Laboratory data

## Y2Ba4Cu7O14 (Y247)
Lab-measured results
superconducting temperature: 40 K

## Er0.11Ho0.89Rh4B4 (upper transition of re-entrant superconductor)
Lab-measured results
superconducting temperature: 5.7 K

## KV3Sb5 (P6/mmm)
Lab-measured results
superconducting temperature: 0.93 K

## Hf (α)
Lab-measured results
superconducting temperature: 0.128 K

## Al (cubic)
Lab-measured results
superconducting temperature: 1.2 K

## Bi1.80Pb0.38Sr2.01CuO6 (underdoped, oxygen content 6-delta)
Lab-measured results
superconducting temperature: 19 K

## TaC
Lab-measured results
superconducting temperature: 11.4 K

## Nb0.44Ti0.56 (Im-3m, A2 (bcc))
Lab-measured results
superconducting temperature: 9 K

## Ni0.175V0.825 (Pm-3n, A15)
Lab-measured results
superconducting temperature: 0.78 K

## YBa2Cu2.89Al0.11O7 (onset; nominal O7)
Lab-measured results
superconducting temperature: 82 K

## B0.6C0.4Sr0.5Ba1.5Ca2Cu3O9 (polycrystal)
Lab-measured results
superconducting temperature: 120 K

## FeSe0.82 (P4/nmm, α, tetragonal PbO type, approximate, Se-deficient)
Lab-measured results
superconducting temperature: 9 K

## W (film, ion-sputtered thin film, enhanced over bulk)
Lab-measured results
superconducting temperature: 5.5 K

## Hg (α, rhombohedral)
Lab-measured results
superconducting temperature: 4.154 K

## YBa2Cu3O7 (film, zero resistance, as-deposited at 600 C on MgO (100))
Lab-measured results
superconducting temperature: 93 K

## Bi1.6Pb0.4Sr2Ca2Cu3O10 (2223, oxygen content unspecified (Oy))
Lab-measured results
superconducting temperature: 110 K

## WC (Fm-3m, B1 (NaCl type), about 10% nonmetal vacancies)
Lab-measured results
superconducting temperature: 10 K

## Bi0.26Tl0.74 (possibly disordered)
Lab-measured results
superconducting temperature: 4.4 K

## AuSn2
Lab-measured results
superconducting temperature: 2.48 K

## In (I4/mmm, A6)
Lab-measured results
superconducting temperature: 3.41 K

## Al (undistorted lattice)
Lab-measured results
superconducting temperature: 1.2 K

## V (at zero pressure)
Lab-measured results
superconducting temperature: 5.3 K

## Tl2Ba2Ca2Cu3O10 (polycrystal, 2223, oxygen deficient)
Lab-measured results
superconducting temperature: 106 K

## LiC2 (synthesized under high pressure)
Lab-measured results
superconducting temperature: 1.9 K